- Re (hcp, along a): linear thermal expansion coefficient (experimental) 7.03 10⁻⁶/K
- Os (P63/mmc, hcp, 293 K): linear thermal expansion coefficient (experimental) 4.68 10⁻⁶/K
- AlN (ceramic, 298 to 373 K): linear thermal expansion coefficient (experimental) 4.1 10⁻⁶/K
- Al2O3 (α, along c, 273 to 800 K): linear thermal expansion coefficient (experimental) 7.96 10⁻⁶/K
- Zr2P2O9 (298 to 873 K): linear thermal expansion coefficient (experimental) 2 10⁻⁶/K
- Nd2Se3 (300 to 800 K): linear thermal expansion coefficient (experimental) 13.5 10⁻⁶/K
- Cu (commercial phosphorus-deoxidised copper, 293 to 573 K): linear thermal expansion coefficient (experimental) 17.6 10⁻⁶/K
- As (along c, 298 K): linear thermal expansion coefficient (experimental) 41 10⁻⁶/K
- Sb: linear thermal expansion coefficient (experimental) 11 10⁻⁶/K
- Si3N4 (amorphous, film): linear thermal expansion coefficient (experimental) 4.2 10⁻⁶/K
- LiMgPO4 (ceramic, glass-free tape sintered at 950 C): linear thermal expansion coefficient (experimental) 10.5 10⁻⁶/K
- Cr3C2 (mean over a temperature range): linear thermal expansion coefficient (experimental) 10.3 10⁻⁶/K
- Cu (Fm-3m, fcc, 273 to 1273 K): linear thermal expansion coefficient (experimental) 20.3 10⁻⁶/K
- CaF2 (Fm-3m, fluorite, 300 K): linear thermal expansion coefficient (experimental) 19.1 10⁻⁶/K
- Mn3Ga0.9Sn0.1N (ceramic, antiperovskite, negative-expansion range, spark plasma sintered, 279 to 338 K): linear thermal expansion coefficient (experimental) -27.5 10⁻⁶/K
- Mn (β, 1000 K): linear thermal expansion coefficient (experimental) 43.2 10⁻⁶/K
- CoFe2O4 (spinel, 1073 K): linear thermal expansion coefficient (experimental) 12.1 10⁻⁶/K
- (ZrO2)0.97(Y2O3)0.03 (ceramic, tetragonal, hot isostatically pressed): linear thermal expansion coefficient (experimental) 10 10⁻⁶/K
- Al2O3 (ceramic, 99.9% alumina): linear thermal expansion coefficient (experimental) 6.75 10⁻⁶/K
- Mo (99.9% pure, wrought, 294 K): linear thermal expansion coefficient (experimental) 4.86 10⁻⁶/K
- ZnS (along c, 60 to 243 K): linear thermal expansion coefficient (experimental) 3.3 10⁻⁶/K
- MgCr2O4 (298 K): linear thermal expansion coefficient (experimental) 7.1 10⁻⁶/K
- Er (300 K): linear thermal expansion coefficient (experimental) 9.4 10⁻⁶/K
- NaAlSi2O6 (jadeite, d100 spacing, along a*, 297 to 1073 K): linear thermal expansion coefficient (experimental) 8.2 10⁻⁶/K
- SiO2 (amorphous, fused silica, 273 to 373 K): linear thermal expansion coefficient (experimental) 0.45 10⁻⁶/K
- Sc (along c, 1200 K): linear thermal expansion coefficient (experimental) 17.3 10⁻⁶/K
- Mg (along c, 298 K): linear thermal expansion coefficient (experimental) 25.7 10⁻⁶/K
- Al2O3 (ceramic, 99.9% alumina, ivory grade, 298 to 473 K): linear thermal expansion coefficient (experimental) 6.5 10⁻⁶/K
- Nb2O5 (film, dual ion beam sputtered): linear thermal expansion coefficient (experimental) 4.9 10⁻⁶/K
- MgF2 (polycrystal, 100 K): linear thermal expansion coefficient (experimental) 2.2 10⁻⁶/K
- ZrTiO4 (298 to 1273 K): linear thermal expansion coefficient (experimental) 7.9 10⁻⁶/K
- Dy (polycrystal, provisional, calculated from single-crystal expansion data, 950 K): linear thermal expansion coefficient (experimental) 14.7 10⁻⁶/K